composition & method & static permittivity \\
\hline
K0.5Na0.5NbO3 (film, perovskite, at 10 kHz, polycrystalline sol-gel film on Si/SiO2/TiO2/Pt, tensile stress) & experiment & 161 \\
PbMn0.02Nb0.04Zr0.4512Ti0.4888O3 (film, clamped eps33, sputtered single-crystal film on MgO) & experiment & 100 \\
BaTiO3 (orthorhombic perovskite, approximate, below 100 MHz, 213 to 268 K) & experiment & 800 \\
RbCl & experiment & 4.9 \\
LiGaO2 (unclamped, eps33, along c) & experiment & 8.78 \\
Pb(PO3)2 (amorphous, glass) & experiment & 15.6 \\
La5GaTi3O15 (ceramic, at microwave frequencies) & experiment & 36.2 \\
Ba8Li2Nb6O24 (ceramic, 298 K) & experiment & 37 \\